Measured properties

Q: What superconducting temperature has been measured for ErRh4B4 (upper transition of reentrant superconductor; superconductivity lost below 0.93 K)?
A: 8.7 K.

Task: give the experimental result for HoBa2Cu4O8 (18O-substituted).
Answer: superconducting temperature 79 K

Task: give the experimental result for DyNi2B2C (approximate).
Answer: superconducting temperature 6.5 K

Q: What superconducting temperature has been measured for HgBa2Ca2Cu3O8 (approximate)?
A: 133 K.